Experimental results

As measured, Al2O3 (polycrystal, at 1 MHz, before irradiation, 293 K) is found to have a static permittivity of 9.2.